Values from experiment

composition	unit cell (lab-measured)
GdCo5 (P6/mmm, D2d)	a = 4.96 Å, c = 3.989 Å
Sr10(ReO5)6I2 (apatite)	a = 7.473 Å, b = 18.646 Å, c = 10.7 Å
W2Ga5 (tetragonal Hg5Mn2-type, high-pressure synthesised phase)	a = 8.948 Å, c = 2.674 Å
Li4MnSn2Se7 (monoclinic, 100 K)	a = 18.126 Å, b = 7.221 Å, c = 10.74 Å
AgLa3SiS7 (hexagonal)	a = 10.421 Å
BaRuO3 (P63/mmc, 4H)	a = 5.73 Å, c = 9.5 Å
NdB4 (tetragonal MB4 type, 298 K)	a = 7.22 Å, c = 4.102 Å
DyAs (Fm-3m, NaCl structure)	a = 5.789 Å
Lu2Pt3Al4 (Ce2Ir3Sb4 type)	a = 13.434 Å, b = 4.164 Å, c = 11.411 Å
MnHfF6 (R-3, LiSbF6 type, low-temperature form, at or below 185 K)	c = 14.11 Å
P (orthorhombic, 298 K)	a = 3.31 Å, b = 10.48 Å, c = 4.38 Å
Ba8Ag4.9Si41.1 (Pm-3n, type-I clathrate, 298 K)	a = 10.446 Å
Mg0.96Ni1.04SiO4 (olivine, 297 K)	a = 4.737 Å, b = 10.172 Å, c = 5.937 Å
Ti2AlNb (O phase)	a = 6.09 Å, b = 9.57 Å, c = 4.67 Å
Na2GeO3 (hexagonal)	a = 6.26 Å, c = 4.92 Å
(NH4)4Sn2S6(H2O)3 (tetragonal, 100 K)	a = 8.563 Å, c = 22.77 Å
GeBi2Te4 (hexagonal)	a = 4.324 Å, c = 41.38 Å
YBa2Cu2.9Ni0.1O6.93 (ceramic, annealed 900 C in air)	a = 3.821 Å, b = 3.885 Å, c = 11.679 Å
KCaMgAl5Si13O36(H2O)16 (P-6m2, offretite)	a = 13.261 Å
MgFe2O4 (cubic)	a = 8.36 Å
CaBPO5 (hexagonal)	a = 6.688 Å, c = 13.234 Å
PbS (cubic, 300 K)	a = 5.935 Å
Ba8Al14Si32 (Pm-3n, type I clathrate)	a = 10.598 Å
CsNbO3 (orthorhombic)	a = 7.24 Å, b = 15.13 Å, c = 9.77 Å
LiNbO3	c = 13.863 Å
NdCo2B2 (I4/mmm, 298 K)	a = 3.594 Å
Ca2NaZrSi2O7OF (woehlerite)	a = 10.82 Å, b = 10.28 Å, c = 7.27 Å
Fe0.5Mn1.5Nb (P63/mmc, powder, C14, nominal composition, other phases present)	a = 4.874 Å, c = 7.988 Å
PtSb (P63/mmc, NiAs type)	a = 4.13 Å, c = 5.472 Å
RbCs2C60 (298 K)	a = 14.6 Å
KF(Ca6(SO4)(GeO4)2O)2 (hexagonal)	c = 41.508 Å
Yb3Ge5 (P-62m, Th3Pd5 type)	a = 6.842 Å, c = 4.167 Å